AgGaS2 is known to have a forbidden gap of 2.7 eV.

With a forbidden gap of approximately 1.54 eV, Ga0.2In0.8P is a semiconductor.